Experimental results

RbCl (polaron mass) was studied experimentally, and its electron mass equals 1 m_e. As measured, KBr (polaron mass, at 5 K or lower, 5 K) is found to have an electron mass of 0.7 m_e. InSb (direct gap minimum) was studied experimentally, and its electron mass equals 0.014 m_e. Ga0.94Al0.06As (polycrystal, 1.6e+18 carriers per cm³, n-type, 300 K) was studied experimentally, and its electron mass equals 0.074 m_e. SiC (P63mc, 4H, along c) was studied experimentally, and its electron mass equals 0.32 m_e. SiC (hexagonal) was studied experimentally, and its electron mass equals 0.6 m_e. Ge (<111> valleys, longitudinal) was studied experimentally, and its electron mass equals 1.6 m_e. As measured, HgTe (along [001]) is found to have an electron mass of 0.027 m_e. As measured, B (R-3m, β-rhombohedral) is found to have an electron mass of 4.5 m_e. SiC (6H, in the basal plane) was studied experimentally, and its electron mass equals 0.42 m_e. InN was studied experimentally, and its electron mass equals 0.07 m_e. As measured, Ti0.95Hf0.05NiSn0.99Sb0.01 (polycrystal, 4e+20 carriers per cm³, half-Heusler, density-of-states, derived from Seebeck coefficient and carrier density, Sb-doped, minor Ti6Sn5 and Sn phases, 298 K) is found to have an electron mass of 3.9 m_e. InSb (approximate) was studied experimentally, and its electron mass equals 0.01 m_e. Ge (longitudinal, 300 K) was studied experimentally, and its electron mass equals 1.6 m_e. Hg0.76Cd0.24Te (4.2 K) was studied experimentally, and its electron mass equals 0.013 m_e. As measured, PbSe (band curvature, transverse, 298 K) is found to have an electron mass of 0.05 m_e. Ge (diamond, transverse) was studied experimentally, and its electron mass equals 0.082 m_e. As measured, ZnS (P63mc, wurtzite) is found to have an electron mass of 0.29 m_e. As measured, AgBr (Fm-3m, rocksalt, band mass, corrected for polaron coupling) is found to have an electron mass of 0.21 m_e. PbSe (low temperature, longitudinal) was studied experimentally, and its electron mass equals 0.07 m_e. As measured, AlSb (F-43m, zincblende, transverse, 300 K) is found to have an electron mass of 0.21 m_e. PbSe (Fm-3m, rock-salt) was studied experimentally, and its electron mass equals 0.1 m_e. Cd0.32Hg0.68Te was studied experimentally, and its electron mass equals 0.03 m_e. As measured, GaAs (3e+16 carriers per cm³, n-type) is found to have an electron mass of 0.071 m_e. As measured, ZnO (polaron mass, 80 K) is found to have an electron mass of 0.3 m_e. InAs (F-43m, zincblende, 4 K) was studied experimentally, and its electron mass equals 0.024 m_e. InSb (F-43m, zincblende, band edge) was studied experimentally, and its electron mass equals 0.014 m_e. PbTe (band edge, L point, transverse) was studied experimentally, and its electron mass equals 0.024 m_e. TlCl (polaron mass, at 5 K or lower, 5 K) was studied experimentally, and its electron mass equals 0.55 m_e. GaAs (F-43m, zinc blende, transport (conductivity) effective mass, 298 K) was studied experimentally, and its electron mass equals 0.068 m_e. Zn2SnO4 was studied experimentally, and its electron mass equals 0.23 m_e. As measured, SiC (R3m, 15R, along c) is found to have an electron mass of 0.53 m_e.